[measured] MgB2 (P6/mmm, AlB2 type, 298 K): unit cell = a = 3.085 Å, c = 3.521 Å
[measured] SbTeI (orthorhombic): unit cell = a = 9.18 Å, b = 10.8 Å, c = 4.23 Å
[measured] Cr2As (P-62m, Fe2P type): unit cell = a = 6.307 Å, c = 3.445 Å
[measured] UO2.95 (powder, α, hexagonal): unit cell = a = 3.985 Å, c = 4.163 Å
[measured] LiNa2B5P2O14 (monoclinic): unit cell = a = 8.208 Å, b = 9.151 Å, c = 8.349 Å
[measured] Na3.95K2.42Ca0.33Mg0.76Al7.05Si28.16O72(H2O)22.6 (P63/mmc, powder, erionite, natural mineral): unit cell = a = 13.214 Å, c = 15.041 Å
[measured] Cu2CdSiS4 (orthorhombic, low-temperature modification): unit cell = c = 6.251 Å
[measured] Mg2(OH)3Cl(H2O)4 (triclinic cell): unit cell = a = 8.65 Å, b = 6.27 Å, c = 7.43 Å
[measured] TiZn3 (Pm-3m, L1_2): unit cell = a = 3.94 Å
[measured] TiN (film, fcc, 298 K): unit cell = a = 4.22 Å
[measured] MgBr2 (P-3m1, CdI2 type): unit cell = c = 6.256 Å
[measured] PbAl12O19 (P63/mmc, magnetoplumbite): unit cell = a = 5.571 Å, c = 22.045 Å
[measured] La0.75Na0.25MnO3 (polycrystal, rhombohedral, 298 K): unit cell = a = 5.492 Å, c = 13.326 Å
[measured] CdPd(CN)6 (Fm-3m, cubic face-centered): unit cell = a = 10.911 Å
[measured] Cs3MnCl5 (I4/mcm, Cs3CoCl5 type): unit cell = a = 9.214 Å, c = 14.908 Å
[measured] CsOs2O6 (Fd-3m, β-pyrochlore): unit cell = a = 10.149 Å